Experimental results

By experiment, one obtains for CuGaO2 (film, 1.7e+18 carriers per cm³, p-type, 298 K) an optical gap of 3.6 eV.

Measurements on Bi2S3 (film, RF-sputtered at 100 C, Tauc plot) yield an optical gap of 1.12 eV.

Measurements on ZnO (P63mc, film, wurtzite, optical transmission, 298 K) yield an optical gap of 3.3 eV.

Measurements on ZnO (mostly optical gaps, may exceed electronic gap) yield an optical gap of 3.2 eV.

By experiment, one obtains for RhSe2 (direct, 300 K) an optical gap of 0.6 eV.

Measurements on Cu2O yield an optical gap of 2.2 eV.

Measurements on Bi24O31Br10 (powder, indirect-type Tauc plot, Br-deficient nanosheets about 40 nm thick, diffuse reflectance) yield an optical gap of 2.3 eV.

By experiment, one obtains for As2S3 (amorphous, film, as-deposited, normal-incidence evaporation, Tauc plot) an optical gap of 2.35 eV.